Experimental results

ZnV2O6 by measurement -> monoclinic angle β 112 °
NaClO4(H2O) by measurement -> monoclinic angle β 111 °
V2.724S4 (V3S4 type, I2/m setting, V-deficient V3S4) by measurement -> monoclinic angle β 92 °
KSmGeSe4 (monoclinic) by measurement -> monoclinic angle β 108 °